[measured] TiO: superconducting temperature = 0.58 K
[measured] YbC6 (graphite intercalation compound): superconducting temperature = 6.5 K
[measured] Cr (film, thin film, not bulk): superconducting temperature = 3 K
[measured] Pd7P3 (rhombohedral, high temperature): superconducting temperature = 1 K
[measured] Tl (film, condensed thin film): superconducting temperature = 2.64 K
[measured] Bi (amorphous, film, film condensed on helium-cooled surface): superconducting temperature = 5 K
[measured] NbC0.3N0.7 (approximate): superconducting temperature = 18 K
[measured] FeSe (P4/nmm, tetragonal PbO-type, approximate value, bulk): superconducting temperature = 8 K
[measured] Ta: superconducting temperature = 4.44 K
[measured] CNb (Fm-3m, B1): superconducting temperature = 10.3 K
[measured] Nb2.85SnZr0.15 (clad): superconducting temperature = 18.07 K
[measured] BaPb0.65Bi0.35O3: superconducting temperature = 13 K
[measured] Al2CMo3 (beta-Mn type (A13)): superconducting temperature = 10 K
[measured] Nd1.4Ce0.2Sr0.4CuO4 (polycrystal, T*, oxygen deficient): superconducting temperature = 23 K
[measured] Nb80Si16C4 (amorphous, melt-quenched amorphous alloy): superconducting temperature = 4.5 K
[measured] HfV2 (Laves): superconducting temperature = 9.2 K
[measured] PdH (stoichiometric, zero pressure): superconducting temperature = 8.8 K
[measured] PtV3.5 (A15): superconducting temperature = 1.26 K
[measured] Ga: superconducting temperature = 1.087 K
[measured] Tl2Ba2Ca0.95Y0.05Cu2O8 (ceramic, Tl-2212, nominal cations): superconducting temperature = 106 K
[measured] Y0.6Pr0.4Ba2Cu3O7 (approximate, oxygen content 7-delta): superconducting temperature = 35 K
[measured] Fe0.293Co0.190Ni0.300Rh0.093Ir0.124Zr2 (I4/mcm, CuAl2 type): superconducting temperature = 4.8 K
[measured] HoNi2B2C (onset): superconducting temperature = 8.8 K
[measured] YBa2Cu2.8Fe0.2O7.07 (polycrystal): superconducting temperature = 58 K